When InSbSe3 (β, monoclinic) is measured, the unit cell is a = 6.86 Å, b = 3.93 Å, c = 9.38 Å. When CaTiO3 (perovskite, orthorhombic Pbnm) is measured, the unit cell is a = 5.37 Å, b = 5.44 Å, c = 7.64 Å. When K2Mo15Se19 (R-3c) is measured, the unit cell is a = 9.74 Å, c = 58.16 Å. Researchers measured NH4I (Fm-3m, rock salt, above 255 K) and found that its unit cell is a = 7.25 Å.